Laboratory data

formula & method & band gap [eV] \\
\hline
Na0.5Pb1.75GeSe4 (cubic) & experiment & 1.6 \\
SiC (6H, indirect, 0 K) & experiment & 3.0 \\
CdSe (from conductivity slope or optical absorption edge, not stated which, 298 K) & experiment & 1.7 \\
BeAl2O4 (Pnma, chrysoberyl) & experiment & 9.0 \\
GaSb (direct, 300 K) & experiment & 0.7 \\
CuInSe2 (298 K) & experiment & 1.0 \\
ZnSe (F-43m, sphalerite, conduction minimum at Gamma) & experiment & 2.6 \\
RbF (Fm-3m, cubic NaCl) & experiment & 10.0 \\
GaSb (direct (Γ), extrapolated to 0 K, 0 K) & experiment & 0.8 \\
CuInSe2 (chalcopyrite, direct, approximate value) & experiment & 1.0 \\
In2Te3 (high-temperature, zincblende, 298 K) & experiment & 1.0 \\
ZnS (300 K) & experiment & 3.6 \\
CsPbBi3S6 (hexagonal) & experiment & 0.9 \\
In2O3 (Ia-3, bixbyite, indirect) & experiment & 2.8 \\
BiCuSeO & experiment & 0.8 \\
SnS2 (P-3m1, trigonal, indirect) & experiment & 2.1 \\
Si (listed for detector operating at 300 K) & experiment & 1.1 \\
InSb (F-43m, sphalerite, direct, 298 K) & experiment & 0.2 \\
TeI (α, electrical conductivity vs temperature) & experiment & 1.3 \\
SmS (Fm-3m, 4f-5d transition, approximate) & experiment & 0.2 \\
Ba14Si4Sb8Te32(Te3) (monoclinic) & experiment & 0.8 \\
ZnO & experiment & 3.3 \\
PbS (halite, 298 K) & experiment & 0.4 \\
ZnTe (F-43m, zincblende) & experiment & 2.3 \\
GaAs0.51Sb0.49 (approximate value) & experiment & 0.7 \\
CdLa2O2Se2 (tetragonal, approximate) & experiment & 3.3 \\
Cu3N (film, indirect, DC magnetron sputtered) & experiment & 1.4 \\
TiO2 (P42/mnm, rutile, indirect, along c) & experiment & 3.0 \\
RuS2 (Pa-3, laurite, approximate value) & experiment & 1.4 \\
AlP (0 K) & experiment & 2.5 \\
Hg3Se2Br2 & experiment & 2.2 \\
CuInSe2 (chalcopyrite, direct, 298 K) & experiment & 1.0 \\